{"formula": "B", "source": "lab-measured", "melting point [K]": 2320}
{"formula": "CaTiSiO5", "source": "lab-measured", "melting point [K]": 1670}
{"formula": "Ca (Crystal II)", "source": "lab-measured", "melting point [K]": 1115}
{"formula": "Ca", "source": "lab-measured", "melting point [K]": 1120}
{"formula": "KCoF3 (perovskite)", "source": "lab-measured", "melting point [K]": 1305}
{"formula": "Eu", "source": "lab-measured", "melting point [K]": 1099}
{"formula": "MgO (Fm-3m, periclase)", "source": "lab-measured", "melting point [K]": 3073}
{"formula": "ZnIn2Se4 (I-4, defect chalcopyrite)", "source": "lab-measured", "melting point [K]": 1250}
{"formula": "OsF5", "source": "lab-measured", "melting point [K]": 343.1}
{"formula": "MgO", "source": "lab-measured", "melting point [K]": 3072}
{"formula": "InP (zincblende)", "source": "lab-measured", "melting point [K]": 1330}
{"formula": "MgTe2O5", "source": "lab-measured", "melting point [K]": 1103}
{"formula": "InP (approximate)", "source": "lab-measured", "melting point [K]": 1340}
{"formula": "Al4C3", "source": "lab-measured", "melting point [K]": 2470}
{"formula": "AsH3 (triple point, 24.6 mm Hg)", "source": "lab-measured", "melting point [K]": 156.9}
{"formula": "Ni0.8Cr0.2", "source": "lab-measured", "melting point [K]": 1673}
{"formula": "SiCl4", "source": "lab-measured", "melting point [K]": 205.5}
{"formula": "Be3N2 (hexagonal)", "source": "lab-measured", "melting point [K]": 2473}
{"formula": "PF3", "source": "lab-measured", "melting point [K]": 121.5}
{"formula": "Ti (polycrystal, 99.9% purity)", "source": "lab-measured", "melting point [K]": 1941}
{"formula": "Ag2Se", "source": "lab-measured", "melting point [K]": 1163}
{"formula": "CoCl2 (in HCl gas)", "source": "lab-measured", "melting point [K]": 997}
{"formula": "InCl3 (CrCl3 type, above the normal sublimation point)", "source": "lab-measured", "melting point [K]": 859}
{"formula": "ZnGeP2 (I-42d, chalcopyrite)", "source": "lab-measured", "melting point [K]": 1300}